Measured properties

Experiment gives NaF (villiaumite) a melting point of 993 °C. Experiments find that Zr (Im-3m, bcc) has a melting point of 1845 °C. Experiment gives WC (β, incongruent) a melting point of 2785 °C. Experiments find that SrI2 (Pbca, SrI2-I orthorhombic) has a melting point of 534 °C.